## TeI (α)
Experimental results
density: 5.49 g/cm³

## NaIn(WO4)2 (P2/c)
Experimental results
density: 7.13 g/cm³

## RuI3 (hexagonal, 298 K)
Experimental results
density: 6 g/cm³

## Cu3AsS4 (enargite)
Experimental results
density: 4.47 g/cm³